{"formula": "LiNbO3 (constant strain (clamped), along c)", "source": "experimental", "static permittivity": 26.7}
{"formula": "Mg3La4Al44O75 (ceramic, microwave dielectric ceramic)", "source": "experimental", "static permittivity": 13}
{"formula": "CdTe (zincblende, 300 K)", "source": "experimental", "static permittivity": 10.2}
{"formula": "SiO2 (amorphous, at 1 kHz, 673 K)", "source": "experimental", "static permittivity": 4.1}
{"formula": "KBr (100 Hz to 10 GHz, 298 K)", "source": "experimental", "static permittivity": 4.9}
{"formula": "SiO2 (α, in the basal plane, 298 K)", "source": "experimental", "static permittivity": 4.5}
{"formula": "LaAlO3 (film, sputtered at 700 C, annealed in nitrogen)", "source": "experimental", "static permittivity": 25}
{"formula": "Sr0.05Ba0.95Al2Si2O8 (ceramic, at microwave frequency)", "source": "experimental", "static permittivity": 7}
{"formula": "AlN", "source": "experimental", "static permittivity": 9.3}
{"formula": "Pb0.45Ca0.55(Fe0.5Nb0.5)O3 (ceramic, microwave frequency)", "source": "experimental", "static permittivity": 92.55}
{"formula": "Mg5Nb4O15 (ceramic, at 7.3 GHz)", "source": "experimental", "static permittivity": 14}
{"formula": "Pb3NiNb2O9 (cubic, approximate, 298 K)", "source": "experimental", "static permittivity": 1600}